{"formula": "Cr2B (tetragonal)", "source": "measured", "resistivity [μΩ cm]": 52}